Experiment gives LiH (average over temperature range, calorimetric, 74 to 293 K) a Debye temperature of 825 K.